Reported measurements

As measured, V (bcc, 293 K) is found to have a density of 6.2 g/cm³.
Si3N4 (P31c, polycrystal, α, X-ray density) was studied experimentally, and its density equals 3.2 g/cm³.
Nb0.63Ir0.37 was studied experimentally, and its density equals 13 g/cm³.
As measured, Na3P3O9(H2O)6 (298 K) is found to have a density of 1.8 g/cm³.
As measured, PbTe (Fm-3m, altaite, calculated from measured lattice constant) is found to have a density of 8.3 g/cm³.
As measured, KCl0.34Br0.66 (approximate, 290 K) is found to have a density of 2.5 g/cm³.
As measured, Mo3Si (cubic) is found to have a density of 9 g/cm³.
As measured, Au (Fm-3m, fcc, 293 K) is found to have a density of 19 g/cm³.
As measured, Sr(BrO3)2(H2O) (298 K) is found to have a density of 3.8 g/cm³.
As measured, H6TeO6 (cubic) is found to have a density of 3.1 g/cm³.
NH4Fe(SO4)2 (hexagonal, 295 K) was studied experimentally, and its density equals 2.5 g/cm³.
As measured, GaPO4(H2O)2 (monoclinic) is found to have a density of 3 g/cm³.
As measured, Ti1.99C1.34N0.66 (crystals in titania-bearing blast-furnace slag) is found to have a density of 5.2 g/cm³.
As measured, InAs (967 K) is found to have a density of 5.5 g/cm³.
As measured, Mn(ClO4)2(H2O)6 (hexagonal, Mg(ClO4)2(H2O)6 (H4_11) type) is found to have a density of 2.1 g/cm³.
Np (orthorhombic, 298 K) was studied experimentally, and its density equals 20 g/cm³.
NaCaB5O6(OH)6(H2O)5 (ulexite) was studied experimentally, and its density equals 2 g/cm³.
AmO2F2 was studied experimentally, and its density equals 6.6 g/cm³.
As measured, TaC (298 K) is found to have a density of 14 g/cm³.
Ag0.5Pb3Sb0.5Te4 (cubic, calculated from X-ray cell) was studied experimentally, and its density equals 7.8 g/cm³.
Cu (293 K) was studied experimentally, and its density equals 8.9 g/cm³.
NiTe2 (melonite, average value) was studied experimentally, and its density equals 7.3 g/cm³.
WS2 (tungstenite) was studied experimentally, and its density equals 7.7 g/cm³.
Tl2S (hexagonal) was studied experimentally, and its density equals 8 g/cm³.